{"formula": "Ba3(PO4)2", "source": "experimental", "melting point [K]": 1880}
{"formula": "CsHSO4", "source": "experimental", "melting point [K]": 491}
{"formula": "NiI2", "source": "experimental", "melting point [K]": 1050}
{"formula": "DyCl3 (beta)", "source": "experimental", "melting point [K]": 924}
{"formula": "Sc (β)", "source": "experimental", "melting point [K]": 1810}
{"formula": "HgBr2", "source": "experimental", "melting point [K]": 501}
{"formula": "MnFe2O4", "source": "experimental", "melting point [K]": 1770}
{"formula": "Mn (SOL-D)", "source": "experimental", "melting point [K]": 1520}
{"formula": "Er4Si3O12", "source": "experimental", "melting point [K]": 2170}
{"formula": "AlAg2", "source": "experimental", "melting point [K]": 1000}
{"formula": "MgNi2 (congruent)", "source": "experimental", "melting point [K]": 1420}
{"formula": "Fe2O3", "source": "experimental", "melting point [K]": 1840}
{"formula": "H2O (ice)", "source": "experimental", "melting point [K]": 273}
{"formula": "Mo", "source": "experimental", "melting point [K]": 2890}
{"formula": "Fe3O4 (decomposes after melting)", "source": "experimental", "melting point [K]": 1870}
{"formula": "V (bcc)", "source": "experimental", "melting point [K]": 2180}